Values from experiment

composition	magnetic order (measured)
MnS (Fm-3m, B1 (NaCl), second kind ordering)	antiferromagnetic
YBa2Cu3O6 (P4/mmm, tetragonal, undoped)	antiferromagnetic
Cr2Te3 (film, trigonal)	ferromagnetic
Fe2O3 (α, weak canted ferromagnetism between 263 K and the Néel temperature)	antiferromagnetic
Fe3S (I-4, Fe3P type, tetragonal)	ferromagnetic
GdRh2Si2 (I4/mmm, ThCr2Si2 type)	antiferromagnetic
Nd (very low temperature)	antiferromagnetic
CoCl2(H2O)2 (4.2 K)	antiferromagnetic
ErFeO3 (powder, orthorhombic distorted perovskite, type C order of Er moments, 1.25 K)	antiferromagnetic
La0.91Gd0.09Os2 (Fd-3m, C15, coexisting with superconductivity, 1.3 K)	ferromagnetic
Ho (P63/mmc, cph, conical)	ferromagnetic
Fe4(Fe(CN)6)3 (insoluble Prussian blue)	ferromagnetic
NdNiC2	antiferromagnetic
NaFeO2 (Pna21, β, with weak ferromagnetic moment)	antiferromagnetic
Fe87Zr7B6 (amorphous, melt-spun ribbon, ferromagnetic at room temperature, 298 K)	ferromagnetic
GdMnO3 (orthorhombic)	antiferromagnetic
UAs0.85S0.15 (Fm-3m, rock-salt)	antiferromagnetic
CeOs4Sb12 (skutterudite, zero magnetic field, below 0.9 K)	antiferromagnetic
La0.75Pr0.25Co2P2 (collinear along c below 35 K)	ferrimagnetic
ErFeO3	antiferromagnetic
CuFeO2 (collinear 4-sublattice up-up-down-down ground state, zero field)	antiferromagnetic
U(Pt0.98Pd0.02)3	antiferromagnetic
EuCu2P2 (Eu sublattice, slightly Cu-deficient sample)	ferromagnetic
Fe (bcc (α))	ferromagnetic